Reported measurements

Task: give the experimental result for La3Ga5SiO14.
Answer: piezoelectric coefficient d11 6.2 pC/N